Reported measurements

Experiment gives InTe (Fm-3m, NaCl type, metastable, retained from high pressure, approximate) a superconducting temperature of 3.5 K. Experiments find that Ir5Th has a superconducting temperature of 3.93 K. Experiment gives Cu57Zr43 (amorphous, metallic glass, approximate value) a superconducting temperature of 0.7 K. Experiments find that Be22Mo (Fd-3m, Be22Re type) has a superconducting temperature of 2.51 K. Experiments find that YBa2Cu3O6.97 (ceramic, before high-temperature surface activation) has a superconducting temperature of 92 K. Experiment gives U0.85Ce0.15Be13 a superconducting temperature of 0.12 K. Experiments find that Tl0.5Pb0.5Sr2CaCu2O7 (zero resistance) has a superconducting temperature of 90 K. Experiments find that (Pb0.5Cu0.5)(Sr0.8975Eu0.1025)2(Eu0.75Ce0.25)2Cu2O9.30 (ceramic, (Pb/Cu)-1222, onset, annealed in 90 atm oxygen) has a superconducting temperature of 32 K. Experiments find that Bi2Sr2Ca0.7Y0.3Cu2O8.30 (Bi-2212) has a superconducting temperature of 86 K. Experiments find that Nb3Ag has a superconducting temperature of 8.2 K. Experiment gives Ba2Ca2Cu3O8 a superconducting temperature of 120 K. Experiment gives BaPtSi3 (I4mm, BaNiSn3 type) a superconducting temperature of 2.25 K.